Measurements on CdTe yield a thermal conductivity of 0.083 W/(cm K).

By experiment, one obtains for CdTe (solid near its melting point) a thermal conductivity of 0.01 W/(cm K).

By experiment, one obtains for NH4H2PO4 (tetragonal, along c, 339.2 K) a thermal conductivity of 0.00711 W/(cm K).

Measurements on Ni (purity at least 99.9%, 8 K) yield a thermal conductivity of 4.94 W/(cm K).

Measurements on Sn (I41/amd, white, 300 K) yield a thermal conductivity of 0.67 W/(cm K).

Measurements on Pt (99.9% Pt) yield a thermal conductivity of 0.7 W/(cm K).

By experiment, one obtains for ThO2 (298.15 K) a thermal conductivity of 0.133 W/(cm K).

Measurements on ThO2 (ceramic, hot pressed with 0.5 wt% CaF2, bulk density 9.37 g/cm3, 526.8 K) yield a thermal conductivity of 0.0586 W/(cm K).